Reported measurements

compound & method & band gap [eV] \\
\hline
BaTi4O9 & experiment & 3.7 \\
CuInSe2 (film, direct, absorption, 100 K) & experiment & 0.99 \\